Experiments find that Ge (Fd-3m, diamond cubic) has a heat of fusion of 8.1 kcal/mol.

Experiment gives NaOH a heat of fusion of 1.518 kcal/mol.